Laboratory data

Researchers measured ZnSb (0 K) and found that its band gap is 0.56 eV.
Researchers measured HfO2 (film, 34 nm polycrystalline film on Si, mainly monoclinic with minor other phases, O-deficient (O/Hf about 1.7-1.9), XPS O 1s energy loss, 298 K) and found that its band gap is 5.1 eV.
Researchers measured Bi2O3 (bismite) and found that its band gap is 2.8 eV.
Researchers measured C (diamond, indirect, T up to about 10 K, 10 K) and found that its band gap is 5.48 eV.